Laboratory data

MgAl2O4 (ceramic, 298 to 1773 K) | measured | linear thermal expansion coefficient 9.6 10⁻⁶/K
CaMg(CO3)2 (R-3, dolomite, along c, 300 K) | measured | linear thermal expansion coefficient 15.6 10⁻⁶/K
Al2O3 (sapphire, above 500 C) | measured | linear thermal expansion coefficient 8.9 10⁻⁶/K
CaF2 (270 K) | measured | linear thermal expansion coefficient 18.2 10⁻⁶/K
CdS (along c, 800 K) | measured | linear thermal expansion coefficient 4.8 10⁻⁶/K
Al3.92Cr0.50Si1.58O9.79 (mullite, about 10 wt% Cr2O3, along a, 1273 to 1873 K) | measured | linear thermal expansion coefficient 5.8 10⁻⁶/K
VO2 (monoclinic, low-temperature, tensor component alpha33, along c, 298 to 334 K) | measured | linear thermal expansion coefficient 2.57 10⁻⁶/K
Al2O3 (sapphire, along c, 800 K) | measured | linear thermal expansion coefficient 8.9 10⁻⁶/K
Cu (electrolytic copper, 273 to 373 K) | measured | linear thermal expansion coefficient 16.8 10⁻⁶/K
BeO (ceramic, 298 K) | measured | linear thermal expansion coefficient 4.6 10⁻⁶/K
Al2O3 (ceramic, 773 K) | measured | linear thermal expansion coefficient 7.6 10⁻⁶/K
I | measured | linear thermal expansion coefficient 73 10⁻⁶/K